Laboratory data

In the laboratory, V (bcc, dilute limit, higher of two temperature ranges, for H) shows an activation energy of diffusion of 0.113 eV.
In the laboratory, V (for H) shows an activation energy of diffusion of 0.045 eV.
According to lab measurements, Fe (for Cu) has an activation energy of diffusion of 2.6427 eV.
According to lab measurements, TiCuH0.94 (crystalline hydride, for H) has an activation energy of diffusion of 0.79 eV.
According to lab measurements, Si (for Sb) has an activation energy of diffusion of 3.98 eV.
In the laboratory, NiO (for Ni, 1463 to 1673 K) shows an activation energy of diffusion of 2.07 eV.
In the laboratory, GaAs (effective, n-type Si-doped, deuterium plasma exposure, for H) shows an activation energy of diffusion of 1.38 eV.
According to lab measurements, Bi1.6Pb0.4Sr2Ca2Cu3O10 (2223, oxygen in-diffusion, flowing oxygen, nominal oxygen content, for O) has an activation energy of diffusion of 0.87 eV.
According to lab measurements, PbSe (1e+18 carriers per cm³, for Sb) has an activation energy of diffusion of 2 eV.
According to lab measurements, LiNbO3 (MgO-doped, effective, proton exchange in benzoic acid, for H, along a) has an activation energy of diffusion of 0.949 eV.
In the laboratory, GaAs (for Mn) shows an activation energy of diffusion of 2.5 eV.
In the laboratory, Cu (fcc, for Cu) shows an activation energy of diffusion of 2.05 eV.
In the laboratory, Pt (for H, 613 to 903 K) shows an activation energy of diffusion of 0.26 eV.
In the laboratory, Si (intrinsic (low dopant concentration), for As) shows an activation energy of diffusion of 4.2 eV.
In the laboratory, Mg (for Mg, 741 to 900 K) shows an activation energy of diffusion of 1.3877 eV.
In the laboratory, Si (for As) shows an activation energy of diffusion of 4.23 eV.
In the laboratory, Ag (dilute impurity, for Sb) shows an activation energy of diffusion of 1.66 eV.
In the laboratory, Ti (Im-3m, β, for Ti, 1173 to 1853 K) shows an activation energy of diffusion of 1.5857 eV.
In the laboratory, Si (for Li) shows an activation energy of diffusion of 0.63745 eV.
According to lab measurements, LiNbO3 (effective, proton exchange in pyrophosphoric acid, for H, along c) has an activation energy of diffusion of 0.985 eV.
In the laboratory, NaCl (for Cs, 869 to 971 K) shows an activation energy of diffusion of 2 eV.
In the laboratory, SiC (from vapor phase, for B) shows an activation energy of diffusion of 5.1 eV.
In the laboratory, NiO (preliminary, approximate, for Cl) shows an activation energy of diffusion of 1.6578 eV.
According to lab measurements, Si (for Sn, 1323 to 1567 K) has an activation energy of diffusion of 4.25 eV.
According to lab measurements, Si (doubly negative defect term only, for P) has an activation energy of diffusion of 4.37 eV.
In the laboratory, CdTe (effective, at Cd pressure P(Cd, c.s.), for Sn, 1020 to 1190 K) shows an activation energy of diffusion of 2.2 eV.
In the laboratory, Fe (Im-3m, α, for C, 473 to 1073 K) shows an activation energy of diffusion of 0.91499 eV.
In the laboratory, Co (for Co, 1377 to 1679 K) shows an activation energy of diffusion of 2.9358 eV.
According to lab measurements, Cu (for D, 720 to 1200 K) has an activation energy of diffusion of 0.382 eV.
According to lab measurements, Mo (for C, 1773 to 2273 K) has an activation energy of diffusion of 1.7779 eV.
In the laboratory, CaF2 (Fm-3m, fluorite, extrinsic, probably O-doped, for F) shows an activation energy of diffusion of 0.9 eV.
According to lab measurements, Tl (anisotropic, for Tl) has an activation energy of diffusion of 0.98 eV.